Laboratory data

- Al (adiabatic, 373 K): elastic constant C12 (experimental) 64.1 GPa
- Cu (298 K): elastic constant C12 (experimental) 123.9 GPa
- Pd (298 K): elastic constant C12 (experimental) 173 GPa
- Au (extrapolated to 0 K, 0 K): elastic constant C12 (experimental) 169.7 GPa
- Ti: elastic constant C12 (experimental) 90 GPa
- Ge: elastic constant C12 (experimental) 48.5 GPa
- Cu (cubic, adiabatic, 298 K): elastic constant C12 (experimental) 121 GPa
- Li: elastic constant C12 (experimental) 12.5 GPa
- Pr (300 K): elastic constant C12 (experimental) 22.95 GPa
- AlAs (300 K): elastic constant C12 (experimental) 57.2 GPa
- Ca3Rh4Sn13 (200 K): elastic constant C12 (experimental) 73.3 GPa
- Lu (P63/mmc, hcp, 147.4 K): elastic constant C12 (experimental) 32 GPa
- Ag2SO4(NH3)4 (P-421c, 293 K): elastic constant C12 (experimental) 18.96 GPa
- ZnS (cubic, 298 K): elastic constant C12 (experimental) 64.4 GPa
- Mg0.85Fe0.15SiO3 (orthopyroxene, orthopyroxene, 85% enstatite): elastic constant C12 (experimental) 70.1 GPa
- H2O (ice, hexagonal, 257 K): elastic constant C12 (experimental) 6.5 GPa
- Fe3O4 (magnetite, 298 K): elastic constant C12 (experimental) 104 GPa
- Al2MgO4 (Fd-3m, spinel): elastic constant C12 (experimental) 153 GPa